Experimental results

When AlN (ceramic, commercial substrate, likely contains sintering aids, 298 K) is measured, the thermal conductivity is 180 W/(m K).

When Sn (white, tetragonal, 293 K) is measured, the thermal conductivity is 63 W/(m K).

When Ni (99.99% pure, 100 K) is measured, the thermal conductivity is 154 W/(m K).

When ThO2 (typical value, 373.2 K) is measured, the thermal conductivity is 11 W/(m K).

When FeSi2 (Cmce, polycrystal, β, Cr-doped, p-type, bulk or thin film, 298 K) is measured, the thermal conductivity is 12 W/(m K).

Researchers measured InTe (lattice part, approximate, 300 K) and found that its thermal conductivity is 0.5 W/(m K).

Researchers measured Fe (294 K) and found that its thermal conductivity is 72 W/(m K).

Researchers measured KBr (sample pressed at 8000 atm, 273 K) and found that its thermal conductivity is 3.8 W/(m K).